Reported measurements

Measurements on K2Cr2O7 (293 to 298 K) yield a density of 2.7 g/cm³.

Measurements on Co0.04Fe2.96O4 (inverse spinel) yield a density of 5.185 g/cm³.

Measurements on Bi(NO3)3(H2O)6 yield a density of 2.76 g/cm³.

Measurements on Sr2PrSbO6 (tetragonal) yield a density of 6.02 g/cm³.

Measurements on FeAl2(SO4)4(H2O)22 (halotrichite) yield a density of 1.89 g/cm³.

By experiment, one obtains for Si3N4 (amorphous, film, LPCVD silicon nitride, approximate, stoichiometry may vary) a density of 3.1 g/cm³.

Measurements on Cr2(SO4)3 yield a density of 3 g/cm³.

Measurements on Ge (high-density tetragonal, obtained at above 120 kbar) yield a density of 5.88 g/cm³.

By experiment, one obtains for LuBO3 (Ce-doped) a density of 7.4 g/cm³.

Measurements on (NH4)2Ce(NO3)6 yield a density of 2.49 g/cm³.

Measurements on La5S7 yield a density of 4.87 g/cm³.

Measurements on Ti5Si3 (hexagonal) yield a density of 4.3 g/cm³.

By experiment, one obtains for CuFe2O4 (Fd-3m, cubic spinel, X-ray density) a density of 5.42 g/cm³.

By experiment, one obtains for Ca5(PO4)3(OH) (apatite, mineral specific gravity) a density of 3.08 g/cm³.

Measurements on SiO2 (amorphous, pressure-compacted vitreous silica, before annealing) yield a density of 2.44 g/cm³.

Measurements on Cs2O (R-3m, CdCl2 type) yield a density of 4.69 g/cm³.

Measurements on Yb (α (hexagonal), low-temperature allotrope) yield a density of 6.903 g/cm³.

By experiment, one obtains for FeTiO3 (R-3, ilmenite, specific gravity of natural mineral) a density of 4.7 g/cm³.

By experiment, one obtains for S (S18) a density of 2.09 g/cm³.

Measurements on CaCO3 (R-3c, calcite, specific gravity, commercial pigment or extender grade) yield a density of 2.7 g/cm³.

By experiment, one obtains for Na(NH4)(PO3)(OH)(H2O)4 (stercorite, triclinic) a density of 1.57 g/cm³.

Measurements on ZrCl4 (printed as specific gravity) yield a density of 2.8 g/cm³.

By experiment, one obtains for RbCdF3 (Pm-3m, perovskite (cubic), 298 K) a density of 4.971 g/cm³.

Measurements on SnSe (orthorhombic) yield a density of 6.18 g/cm³.

Measurements on MnO2 (Pnma, ramsdellite, approximate value) yield a density of 4.73 g/cm³.

By experiment, one obtains for As2O3 (amorphous) a density of 3.702 g/cm³.

By experiment, one obtains for Be (hexagonal, 300 K) a density of 1.8477 g/cm³.

Measurements on Na5.7(AlO2)5.7(SiO2)10.3(H2O)12 (zeolite P, tetragonal (gismondine type)) yield a density of 2.15 g/cm³.

Measurements on URu2Si2 (body-centred tetragonal) yield a density of 10.1 g/cm³.

Measurements on Co2O3 yield a density of 5.2 g/cm³.

Measurements on Rb (273 K) yield a density of 1.525 g/cm³.

By experiment, one obtains for Pu (β, monoclinic) a density of 17.71 g/cm³.